- ZrBr2 (298 K): standard entropy (experimental) 116 J/(mol K)
- Na2SO3 (298 K): standard entropy (experimental) 145.94 J/(mol K)
- Ca3V2O8 (298 K): standard entropy (experimental) 275.1 J/(mol K)
- SrZrO3 (298 K): standard entropy (experimental) 115.1 J/(mol K)
- RbReO4 (298 K): standard entropy (experimental) 167 J/(mol K)
- Al2S3 (298 K): standard entropy (experimental) 117 J/(mol K)
- SbOCl (P21/c, 298 K): standard entropy (experimental) 107.5 J/(mol K)
- Sn (Fd-3m, gray, 298 K): standard entropy (experimental) 44 J/(mol K)
- SiO2 (low quartz, 298.15 K): standard entropy (experimental) 41.463 J/(mol K)
- Si (298 K): standard entropy (experimental) 18.72 J/(mol K)
- CrCl3 (298 K): standard entropy (experimental) 126 J/(mol K)
- CaCO3 (aragonite, 298 K): standard entropy (experimental) 88.76 J/(mol K)